Laboratory data

In the laboratory, Ge (approximate, for Be) shows a solid solubility of 1e+19 per cm³.

In the laboratory, Ge (maximum, for Cu) shows a solid solubility of 3.5e+16 per cm³.

According to lab measurements, InP (maximum, plated Cu source, for Cu, 1073 K) has a solid solubility of 6e+16 per cm³.

According to lab measurements, Si (maximum, for B) has a solid solubility of 2.5e+20 per cm³.

According to lab measurements, SiC (film, (0001) face, epitaxial growth on (0001) face, for B, 2573 K) has a solid solubility of 1.5e+20 per cm³.

According to lab measurements, Si (for As, 1473 K) has a solid solubility of 1.8e+21 per cm³.

In the laboratory, SiC (nitrogen pressure 35 atm, for N, 2723 K) shows a solid solubility of 2.6e+20 per cm³.

According to lab measurements, Si (maximum equilibrium, for As) has a solid solubility of 1.5e+21 per cm³.

In the laboratory, Si (equilibrium solubility limit, for Sb) shows a solid solubility of 7e+19 per cm³.